Laboratory data

| formula | unit cell, experimental |
|---|---|
| Ni12P5 (I4/m, LT, Ni12P5 type, annealed at 1050 C, with Ni2P) | c = 5.07 Å |
| FeTiO3F (P42/mnm, rutile, approximate) | a = 4.63 Å, c = 3.01 Å |
| InP (sphalerite, 291.15 K) | a = 5.87 Å |
| Nd0.5Bi0.5MnO3 (powder, orthorhombic perovskite, nominal composition, minor Bi2O3 impurity, 298 K) | a = 5.43 Å, b = 5.77 Å |
| TiFe2 (P63/mmc, C14 (MgZn2 type), 298 K) | a = 4.77 Å |
| DyPd2Ge (YPd2Si type) | a = 7.36 Å, b = 7.03 Å, c = 5.57 Å |
| Tl2Ga2SnSe6 (tetragonal) | a = 8.1 Å, c = 6.4 Å |
| Ca(Er0.5Nb0.5)O3 (monoclinic) | a = 4.02 Å, b = 4.01 Å, c = 4.02 Å |
| MgLiPO4 (olivine type, Pnma setting) | a = 10.15 Å, b = 5.91 Å, c = 4.69 Å |
| Al16Hf3Ni6 (I4/mmm, tetragonal) | a = 4.01 Å, c = 14.12 Å |
| CeVO4 (monoclinic, monazite-type, metastable, prepared by oxidation of CeVO3 below 400 C) | a = 6.98 Å, b = 7.22 Å, c = 6.76 Å |
| BiSe (hP12) | c = 22.8 Å |
| Gd1.141Fe4B4 (298 K) | a = 7.04 Å |
| ZnSiP2 (I-42d, chalcopyrite, mean of two crystals, 298 K) | a = 5.4 Å, c = 10.44 Å |
| Zr2SC (MAX phase) | a = 3.4 Å, c = 12.13 Å |
| Ag5V3F14 (P4/mnc, powder, chiolite type, tetragonal, 298 K) | a = 7.43 Å, c = 10.93 Å |
| BaCu2Si2O7 | a = 6.87 Å, b = 13.19 Å, c = 6.91 Å |
| BaFe0.7Cu0.3O3 (Pm-3m, powder, cubic perovskite, nominal composition, minor BaCuO2 impurity, 298 K) | a = 4.02 Å |
| Nb4Si (P6322, ε-Fe3N type) | a = 3.59 Å |
| Co2CrAl (Fm-3m, polycrystal, L2_1, annealed 1100 K, 5 d) | a = 5.74 Å |
| H (Fm-3m, fcc, low-temperature phase, below -271.9 C) | a = 5.34 Å |
| Pa (Im-3m, β, bcc) | a = 3.81 Å |
| Sc(H2O)2(BP2O8)(H2O) (hexagonal) | a = 9.58 Å |
| VBr2I (R-3, BiI3 type) | a = 6.59 Å, c = 19.3 Å |
| TiMn2 (P63/mmc, MgZn2 type (C14)) | a = 4.81 Å, c = 7.88 Å |
| Ni2Ga3 (β', trigonal or hexagonal) | a = 4.05 Å, c = 4.88 Å |
| Bi4Ti2.6Cr0.4O12 (ceramic, layered perovskite, oxygen-deficient, O12-delta) | a = 5.41 Å, b = 5.44 Å, c = 32.85 Å |
| Bi2Sr2Ca2Cu3O10 (Bi2223, orthorhombic, approximate) | a = 5.4 Å, b = 5.4 Å, c = 37 Å |
| CuGa2O4 (Fd-3m, spinel) | a = 8.31 Å |
| CoCl2(H2O)2 | c = 3.58 Å |
| GdB4 (P4/mbm, UB4 type) | a = 7.12 Å, c = 4.05 Å |
| PdSe2 (orthorhombic) | a = 5.87 Å, b = 7.69 Å |